Experimental results

| compound | Grüneisen parameter, measured |
|---|---|
| Ca3Al2(SiO4)3 (Ia-3d, grossular garnet, 300 K) | 1.22 |